composition	superconducting temperature (lab-measured) [K]
Sn (white)	3.75
HgBa2Ca5Cu6O14 (Hg-1256)	107
LaOs4P12 (Im-3, filled skutterudite)	1.82
Ti (hcp)	0.4
ZrN (Fm-3m, B1 (NaCl type), about 0% nonmetal vacancies)	10.7
Nb3Ge (crystalline)	23.2
La0.1Ce0.1Pr0.2Nd0.3Sm0.3O0.5F0.5BiS2 (LaOBiS2 type)	4.9
Al (Fm-3m, fcc)	1.174
NbC0.83 (ordered Nb6C5, ordered)	7.3
Tl2Ba2Ca2Cu3O10 (nominal formula, oxygen-deficient by unstated amount)	122
Y2Ba4Cu7O14.8	40
Bi2Sr2Ca2Cu3O10	105